Experimental results

Researchers measured Mn (500 K) and found that its Seebeck coefficient is -8.4 μV/K.
When Ag (older Pb reference scale, 700 K) is measured, the Seebeck coefficient is 4.72 μV/K.
Researchers measured Ce0.731Th0.269 (γ, approximate peak value, just above the valence transition) and found that its Seebeck coefficient is 30 μV/K.
When TaC0.98 is measured, the Seebeck coefficient is -11.5 μV/K.